Laboratory data

## Cu2FeSnS4 (I-42m, stannite)
Measured results
density: 4.4 g/cm³

## Cu5Pb2(UO2)2(SeO3)6(OH)6(H2O)2 (P-1, demesmaekerite, calculated from X-ray cell)
Measured results
density: 5.42 g/cm³